Values from experiment

- H2(UO2)2(AsO4)2(H2O)8 (at 589 nm, troegerite, along c): refractive index (lab-measured) 1.584
- PbMoO4 (at 404.66 nm, along c, 292.65 K): refractive index (lab-measured) 2.4432
- Pt (at 1500 nm): refractive index (lab-measured) 4.2
- Mg2SiO4 (Pnma, at 589 nm, forsterite, natural crystal, middle principal value): refractive index (lab-measured) 1.6519
- Al2SiO5 (at 589 nm, kyanite (disthene), least principal value): refractive index (lab-measured) 1.7171
- LiNbO3 (at 633 nm): refractive index (lab-measured) 2.214
- Be3Al2Si6O18 (at 589 nm, beryl, natural gem, along c): refractive index (lab-measured) 1.57
- MgAl2O4 (spinel, visible light): refractive index (lab-measured) 1.72
- MgSiO3 (at 589 nm, clinoenstatite): refractive index (lab-measured) 1.654
- Ge (film, average over film preparations, for 1.5-20 um range): refractive index (lab-measured) 4.05
- Sb2O3 (at 589 nm, listed as 6-coordinated Sb, mean over crystal directions): refractive index (lab-measured) 2.29
- K2GeF6 (at 589 nm, hexagonal, in the basal plane): refractive index (lab-measured) 1.383